## K3Fe(CN)6 (monoclinic)
Experimental results
monoclinic angle β: 107.5 °

## Na3Al16(SO4)2(PO4)10(OH)17(H2O)20 (peisleyite)
Experimental results
monoclinic angle β: 110 °

## ZnP2 (β, monoclinic, 300 K)
Experimental results
monoclinic angle β: 102.3 °

## Mg2(CO3)(OH)2(H2O)0.5 (pokrovskite)
Experimental results
monoclinic angle β: 96.6 °

## Bi3CuS5
Experimental results
monoclinic angle β: 115.53 °

## LiAl5Si3O10(OH)8 (cookeite, approximate)
Experimental results
monoclinic angle β: 98 °

## Ni3Sn4 (Ni3Sn4 type, in Ni-P-Sn sample annealed at 200 °C)
Experimental results
monoclinic angle β: 105.19 °

## TlSmSe2 (monoclinic)
Experimental results
monoclinic angle β: 111 °

## Ge4Ni7 (low-temperature, mC44)
Experimental results
monoclinic angle β: 90.4 °

## Ti(H2PO4)(PO4)(H2O)2 (powder, γ)
Experimental results
monoclinic angle β: 102.59 °

## ZrO2 (monoclinic, 298 K)
Experimental results
monoclinic angle β: 99.194 °

## Cd3Pb2(SeO3)4I2(H2O) (monoclinic)
Experimental results
monoclinic angle β: 119.24 °

## CeNa(PO3)4 (type II)
Experimental results
monoclinic angle β: 89.93 °

## Al4(PO4)3(OH)3 (trolleite)
Experimental results
monoclinic angle β: 99.99 °

## Lu5Pd4Ge8 (Tm5Pd4Ge8 type, preliminary unit-cell indexing)
Experimental results
monoclinic angle β: 107.8 °

## B5H11 (monoclinic)
Experimental results
monoclinic angle β: 94.3 °

## Ca2P2O7(H2O)4
Experimental results
monoclinic angle β: 109.54 °

## Pr2OSe2 (monoclinic)
Experimental results
monoclinic angle β: 100.29 °

## Fe(UO2)2(PO4)2(H2O)8 (bassetite)
Experimental results
monoclinic angle β: 90.5 °

## Au2(SeO3)2(Se2O5)
Experimental results
monoclinic angle β: 115.88 °

## Nb3Pd0.72Se7
Experimental results
monoclinic angle β: 95.47 °

## K1.6Rb0.4Hg3Ge2S8 (monoclinic)
Experimental results
monoclinic angle β: 95.08 °

## Ca9B26O34(OH)24Cl4(H2O)13 (ruitenbergite)
Experimental results
monoclinic angle β: 114.85 °

## KAlF4 (monoclinic, 4 K)
Experimental results
monoclinic angle β: 106.8 °